Experimental results

Re (at 589 nm, abraded surface) was studied experimentally, and its extinction coefficient equals 3.55.
As measured, TaSi2 (P6222, at 193.7 nm, C40, along c) is found to have an extinction coefficient of 1.801.
As measured, FeS2 (at 550 nm) is found to have an extinction coefficient of 3.12.
As measured, In (film, at 10000 nm, 295 K) is found to have an extinction coefficient of 51.9.
Fe3O4 (at 557.5 nm) was studied experimentally, and its extinction coefficient equals 0.71.
Pt (film, at 667 nm) was studied experimentally, and its extinction coefficient equals 3.659.
As measured, Bi (at 123.98 nm, 298 K) is found to have an extinction coefficient of 0.968.
As measured, Ag (film, at 330 nm) is found to have an extinction coefficient of 0.53.
As measured, Fe (at 10000 nm, 292 K) is found to have an extinction coefficient of 25.6.
Ni (at 488 nm) was studied experimentally, and its extinction coefficient equals 3.2.
As measured, Si (at 826.6 nm) is found to have an extinction coefficient of 0.00517.
As measured, Pt (at 10000 nm) is found to have an extinction coefficient of 41.
As measured, Rb (film, at 253.6 nm) is found to have an extinction coefficient of 0.056.
As measured, Au (at 589.29 nm) is found to have an extinction coefficient of 2.9579.
ZrO2 (film, at 515 nm, reactively evaporated, ionized oxygen, absorption only) was studied experimentally, and its extinction coefficient equals 0.00018.
Tl (film, at 580 nm) was studied experimentally, and its extinction coefficient equals 2.5729.